composition	Young's modulus (measured) [GPa]
Al2O3 (hexagonal)	400
Ni (commercial-purity nickel, 298 K)	207
Cu3Sn	132
H2O (ice, isothermal, 268 K)	9.5
Ti (P63/mmc, polycrystal, alpha)	105
SiO2 (amorphous, synthetic quartz glass)	72
C (Fd-3m, diamond, natural diamond)	1140
Ti (polycrystal, commercially typical pure metal)	107
AlN (ceramic)	275
Th (wrought, annealed, 298 K)	69
Ti (polycrystal, commercially pure)	112
Nb (bcc)	105